formula	density (measured) [g/cm³]
Mn3O4	4.8
Co (commercial metal)	8.8
Ho (hcp, 297 K)	8.795
CoCO3	4.1